Measured properties

Measurements on Cu1.8Mo6S8 (Chevrel, PbMo6S8 type) yield a superconducting temperature of 10.8 K.

By experiment, one obtains for AuTa4.3 (Pm-3n, A15 (Cr3Si type)) a superconducting temperature of 0.55 K.